- Nb (298 K): cohesive energy (measured) 184 kcal/mol
- Tm (enthalpy of atomisation at 298 K, 298.15 K): cohesive energy (measured) 55.5 kcal/mol
- Au (enthalpy of atomisation at 298 K, not 0 K, 298 K): cohesive energy (measured) 82.92 kcal/mol
- Ge (enthalpy of formation of gaseous atoms, 298 K): cohesive energy (measured) 90 kcal/mol